Experimental results

composition	Young's modulus (experimental) [GPa]
C (amorphous, film, amorphic diamond, diamond-like carbon, a-C)	369
Ca5(PO4)3OH (powder, apatite, natural mineral, isotropic compact, extrapolated from high pressure to full density)	114
C60 (Fm-3m, polycrystal, fcc, 293 K)	11
Al2O3 (ceramic, 99% Al2O3 ceramic)	382
Cd (293 K)	62
Al2O3 (R-3c, α)	363
Al2O3 (R-3c, ceramic, α, 99.5% pure, not fully dense (3.87 g/cm3))	372
Cu (polycrystal, 298 K)	123
Co (hcp)	211
Ni (99.87% pure)	216
Lu2O3	204
SiO2 (amorphous, bulk)	70
BeO (ceramic)	370
W (derived from single-crystal elastic compliances, along [111])	385
Ca3Co4O9 (polycrystal, hot-pressed)	56
Al (approximate value, 298 K)	69
TiC	413
Cu (annealed, 773 K)	107
MgO (ceramic)	280
Si (normal to (100) wafer, along [100], 296 K)	130
Re	480
Ag (298 K)	80
Hf (533 K)	108
Al (wrought/cast)	68